## ZrC (298 to 1273 K)
Measured results
linear thermal expansion coefficient: 6.56 10⁻⁶/K

## Lu (along a, 201.2 K)
Measured results
linear thermal expansion coefficient: 6.2 10⁻⁶/K

## Sm2O3 (cubic, mean)
Measured results
linear thermal expansion coefficient: 8.6 10⁻⁶/K

## BeO (ceramic, 99.5% pure, 73 to 298 K)
Measured results
linear thermal expansion coefficient: 2.4 10⁻⁶/K

## Pb (293 to 373 K)
Measured results
linear thermal expansion coefficient: 29.1 10⁻⁶/K

## CuCo2O4 (spinel, listed for 800 °C)
Measured results
linear thermal expansion coefficient: 11.4 10⁻⁶/K

## Be (P63/mmc, α, hcp, along c, 300 K)
Measured results
linear thermal expansion coefficient: 9.2 10⁻⁶/K

## SrF2
Measured results
linear thermal expansion coefficient: 18.1 10⁻⁶/K